| compound | Young's modulus [GPa], lab-measured |
|---|---|
| Fe80B20 (amorphous) | 172 |
| NaBr (polycrystal, cubic, polycrystal average from single-crystal data, 293 K) | 28 |
| SiO2 (amorphous, fibre) | 73.5 |
| Mg (polycrystal, hexagonal) | 44 |
| C (polycrystal, graphite, HOPG, along a) | 1030 |
| Al (bulk) | 69 |
| Al6Si2O13 (ceramic, mullite) | 200 |
| Al (polycrystal, average value, also for its alloys) | 69 |